Laboratory data

compound & method & unit cell \\
\hline
Ho2Ti2O7 (Fd-3m) & experiment & a = 10.098 Å \\
PdSb2 (Pa-3, C2 (pyrite type)) & experiment & a = 6.44 Å \\
LiMnO2 (monoclinic) & experiment & a = 5.44 Å, b = 2.81 Å, c = 5.39 Å \\
Sr2FeMoO6 (film, double perovskite, film on SrTiO3(100)) & experiment & a = 7.88 Å, c = 7.95 Å \\
Cs3W2Cl9 & experiment & a = 7.35 Å, c = 17.06 Å \\
CaSiO3 (triclinic) & experiment & a = 6.9 Å, b = 11.78 Å, c = 19.65 Å \\
K2LiBi(NO2)6 & experiment & a = 10.56 Å \\
MgFe2O4 (Fd-3m, spinel, 298 K) & experiment & a = 8.36 Å \\
Mg1.58Fe0.37Ca0.05Si2O6 (orthopyroxene) & experiment & a = 18.253 Å, b = 8.834 Å, c = 5.191 Å \\
Tm2O3 (Ia-3, D5_3 (bixbyite type)) & experiment & a = 10.52 Å \\
YBa2Cu3O7 (orthorhombic, 298 K) & experiment & a = 3.823 Å, b = 3.886 Å, c = 11.681 Å \\
Al (Fm-3m, fcc, 99.996 mass% purity, 293 K) & experiment & a = 4.05 Å \\